- (HfO)2P2O7 (congruent): melting point (experimental) 2423 K
- In2Se3: melting point (experimental) 1163 K
- Yb2O3 (H-type hexagonal, recommended value): melting point (experimental) 2708 K
- U0.8Pu0.2N (Fm-3m, NaCl type): melting point (experimental) 3070 K
- MnSi1.73: melting point (experimental) 1423 K
- FeBr2 (II (high-temperature)): melting point (experimental) 964 K
- N2 (solid): melting point (experimental) 63.14 K
- LiAlSi2O6: melting point (experimental) 1700 K
- Co: melting point (experimental) 1774 K
- CuO: melting point (experimental) 1512 K
- CaMgSi2O6 (diopside): melting point (experimental) 1670 K
- Hf: melting point (experimental) 2467 K
- F2 (cubic): melting point (experimental) 53.451 K
- In (freezing point): melting point (experimental) 429.75 K
- CaTiSiO5 (sphene): melting point (experimental) 1673 K
- LiNbO3 (trigonal): melting point (experimental) 1526 K